compound & method & Curie-Weiss temperature [K] \\
\hline
UGa2 (hexagonal, fit with temperature-independent susceptibility term, along a) & experiment & 134 \\
Fe0.8375Co0.1625Cl2 (in the basal plane) & experiment & 9.7 \\
USnCo (P-62m, Fe2P type) & experiment & 25 \\
Rh0.6Ni1.4MnSn (Fm-3m, L2_1 Heusler) & experiment & 336 \\
FeSn2 & experiment & -230 \\
LiCrS2 & experiment & -276 \\
LiNi0.5Mn1.5O4 (spinel) & experiment & -60 \\
Eu2Pb (Pnma, PbCl2 type) & experiment & -7 \\
Nb2O5 (1.5 to 150 K) & experiment & 0 \\
Mn0.0594Cu0.9406 (slow-cooled solid solution) & experiment & 55 \\
LaMn0.2Ni0.8O3 & experiment & 140 \\
TbB4 (P4/mbm, UB4 type, grown from Al flux) & experiment & -22 \\
K2NaPdF6 & experiment & -8 \\
Ho3Ni7B2 (P63/mmc) & experiment & 15 \\
ZnMn2O4 (I41/amd, hausmannite type, tetragonal) & experiment & -500 \\
Sc & experiment & -850 \\